Values from experiment

HReO4 by measurement -> melting point 150 °C
CsSc3(SO4)5 (incongruent, peritectic) by measurement -> melting point 832 °C
SrSO4 (celestite) by measurement -> melting point 1605 °C
B5H9 by measurement -> melting point -47 °C
Cr2O3 by measurement -> melting point 2340 °C
B4C (whisker) by measurement -> melting point 2450 °C
YSi2 by measurement -> melting point 1521 °C
Tm2O3 (cubic) by measurement -> melting point 2392 °C
H8Si(Mo2O7)6(H2O)28 (tetragonal) by measurement -> melting point 45 °C
TlCl by measurement -> melting point 427 °C
DyS by measurement -> melting point 1977 °C
Ti4Pb (P63/mmc, D0_19, incongruent (peritectic)) by measurement -> melting point 1305 °C
Y2O3 (cubic, approximate) by measurement -> melting point 2410 °C
CaSO4 (monoclinic (high-temperature form)) by measurement -> melting point 1450 °C
GeS2 (listed as liquidus temperature) by measurement -> melting point 820 °C
Rb2NbCl5 by measurement -> melting point 753 °C
CsPbF3 (congruent) by measurement -> melting point 725 °C
Y3Al5O12 by measurement -> melting point 1930 °C
TeF6 (sublimes at 1 atm, melts under pressure) by measurement -> melting point -37.8 °C
Na5Er9F32 (congruent) by measurement -> melting point 975 °C
Ca5(PO4)3F (P63/m, apatite) by measurement -> melting point 1644 °C
ZrO2 (approximate) by measurement -> melting point 2660 °C
Mg2Ge (cubic) by measurement -> melting point 1115 °C
HgBr2 by measurement -> melting point 241 °C